Laboratory data

formula & method & density [g/cm³] \\
\hline
SrCl2(H2O)6 & experiment & 1.9 \\
Fe2O3 (288 to 293 K) & experiment & 5.2 \\
MgAl2O4 (Fd-3m, spinel, approximate average specific gravity of gem material) & experiment & 3.6 \\
LiBaH3 (Pm-3m, powder, perovskite) & experiment & 3.8 \\
Al4SiO8 (Pbam, 2:1 mullite, 298 K) & experiment & 3.1 \\
BeB6 & experiment & 2.3 \\
UB12 & experiment & 5.9 \\
Al(UO2)3(PO4)2(OH)3(H2O)5.5 (mundite, calculated from X-ray cell) & experiment & 4.3 \\
LiAlSiO4 (eucryptite) & experiment & 2.6 \\
KBF4 (orthorhombic, 298 K) & experiment & 2.5 \\
TlCl0.7Br0.3 (KRS-6, nominal composition, 298 K) & experiment & 7.2 \\
ThO2 (thorianite) & experiment & 10 \\